Laboratory data

composition, source, melting point [K]
"Pd (Fm-3m, fcc)", lab-measured, 1840
Na3Sb, lab-measured, 1130
CsCl, lab-measured, 917
SrAl2O4 (approximate), lab-measured, 2280
SrSO4, lab-measured, 1880
"Zn (polycrystal, commercial, 0.08% Pb, hot-rolled)", lab-measured, 692
I2 (triple point), lab-measured, 387
"Ta (Im-3m, bcc)", lab-measured, 3270